Task: give the experimental result for InP (at 310 nm, 245 K).
Answer: refractive index 3.0358

Q: What refractive index has been measured for Ca2FeAl2Si3O12(OH) (P21/m, at 589 nm, epidote, natural, about 0.93 Fe3+ per formula, greatest principal value)?
A: 1.768.

Task: give the experimental result for LiTaO3 (at 589 nm, middle principal value).
Answer: refractive index 2.1859

Task: give the experimental result for TiO2 (amorphous, film, at 550 nm, reactive ion plated, 286 nm thick, 180 C substrate).
Answer: refractive index 2.535

Task: give the experimental result for Si (amorphous, film, at 900 nm, rf-sputtered).
Answer: refractive index 3.7

Task: give the experimental result for CdS (near the band gap, on its long-wavelength side, 300 K).
Answer: refractive index 2.5

Task: give the experimental result for SrPt(CN)4(H2O)5 (at 589 nm, middle principal value).
Answer: refractive index 1.613

Q: What refractive index has been measured for TiO2 (P42/mnm, at 589 nm, rutile, natural crystal, least principal value)?
A: 2.616.

Q: What refractive index has been measured for Y3Al5O12 (at 589 nm, garnet, green Cr-doped gem crystal)?
A: 1.834.

Q: What refractive index has been measured for Mg5(CO3)4(OH)2(H2O)4 (at 589 nm, hydromagnesite, greatest principal value, 298 K)?
A: 1.54.

Q: What refractive index has been measured for ZnS (polycrystal, at 8000 nm, CVD, 298 K)?
A: 2.2228.

Q: What refractive index has been measured for K2SeO4 (at 589 nm, middle principal value)?
A: 1.539.

Q: What refractive index has been measured for K2Ce(NO3)5(H2O)2 (at 647.6 nm, greatest principal value)?
A: 1.5653.

Q: What refractive index has been measured for KAu(CN)2 (R-3, at 589 nm, in the basal plane)?
A: 1.6005.

Task: give the experimental result for P2O5 (amorphous, glass).
Answer: refractive index 1.55

Q: What refractive index has been measured for CaFe(SiO3)2 (at 589 nm, hedenbergite, anisotropic crystal)?
A: 1.73.

Q: What refractive index has been measured for Na3AlF6 (P21/c, at 589 nm, α, cryolite, least principal value)?
A: 1.3385.

Q: What refractive index has been measured for Ca3(AsO4)2(H2O)10 (at 589 nm, rauenthalite, middle principal value)?
A: 1.552.

Task: give the experimental result for CdSe.
Answer: refractive index 2.64

Q: What refractive index has been measured for KAlSi2O6 (at 589 nm, leucite, along c)?
A: 1.509.

Task: give the experimental result for MgBaF4 (at 587.725 nm, least principal value, 295 K).
Answer: refractive index 1.4492

Task: give the experimental result for SrCl2(H2O)2 (at 589 nm, greatest principal value).
Answer: refractive index 1.6172

Q: What refractive index has been measured for CaF2 (at 190 nm)?
A: 1.51.

Q: What refractive index has been measured for YMnO3 (hexagonal, far infrared, 15 to 50 cm-1)?
A: 4.